Reported measurements

NiCo2O4 (Fd-3m, spinel) | measured | magnetic order ferrimagnetic
Fe0.64Ni0.36 | measured | magnetic order ferromagnetic
LiNiPO4 | measured | magnetic order antiferromagnetic
LaMnO3 (Pnma, perovskite, ferromagnetic ac planes coupled antiferromagnetically along b) | measured | magnetic order antiferromagnetic
Ni3Mn (Pm-3m, Cu3Au type, ordered, annealed) | measured | magnetic order ferromagnetic
K2ReBr6 (Fm-3m) | measured | magnetic order antiferromagnetic
Fe1.67Sn (P63/mmc, B8_2) | measured | magnetic order ferromagnetic
Mn(IO3)2 (collinear, slightly canted, weak ferromagnetic moment) | measured | magnetic order antiferromagnetic